Measured properties

C (Fd-3m, at 2500 nm, diamond) by measurement -> refractive index 2.382
CaS2O6(H2O)4 (at 486 nm, rhombohedral, in the basal plane) by measurement -> refractive index 1.558
RbFe(SO4)2(H2O)12 (at 589 nm, alum) by measurement -> refractive index 1.4825
Ca3Si3.5Be2.5O11(OH)3 (P-421m, at 589 nm, hydroxylgugiaite, in the basal plane) by measurement -> refractive index 1.622
BaTiO3 (at 633 nm, in the basal plane) by measurement -> refractive index 2.437
YAlO3 (Pnma, mean index) by measurement -> refractive index 1.97
KBr (mid-IR optics) by measurement -> refractive index 1.52
CaCO3 (μ-CaCO3 (vaterite), along c) by measurement -> refractive index 1.65
MgO (n_infinity, electronic long-wavelength limit) by measurement -> refractive index 1.72
As2S3 (at 560 nm, thin-film databook value) by measurement -> refractive index 2.69
SiO1.11N0.455 (amorphous, film) by measurement -> refractive index 1.65
LiB3O5 (at 355 nm, least principal value, 293 K) by measurement -> refractive index 1.597
CaC2 (at 589 nm, tetragonal, single value) by measurement -> refractive index 1.75
MgFe6Si8O22(OH)2 (at 589 nm, grunerite, middle principal value) by measurement -> refractive index 1.709
GeO2 (P42/mnm, at 589 nm, tetragonal, argutite, along c) by measurement -> refractive index 2.05
Ca5(PO4)3F (at 589 nm, apatite, along c, 298 K) by measurement -> refractive index 1.632
SiO2 (amorphous, at 656.3 nm, fused quartz, relative to air, 288 K) by measurement -> refractive index 1.4564
Al2O3 (R-3c, at 265 nm, sapphire, slightly birefringent) by measurement -> refractive index 1.834
(NH4)2Mg(SO4)2(H2O)6 (P21/c, at 589 nm, boussingaultite, least principal value) by measurement -> refractive index 1.47
(ZrO2)0.84(CaO)0.16 (at 633 nm, cubic) by measurement -> refractive index 2.165
ZnS (P63mc, at 625 nm, wurtzite, along c) by measurement -> refractive index 2.358
BeAl2O4 (at 589 nm, orthorhombic, least principal value) by measurement -> refractive index 1.745
SiC (at 60 nm) by measurement -> refractive index 0.348
Cu (at 1000 nm) by measurement -> refractive index 0.35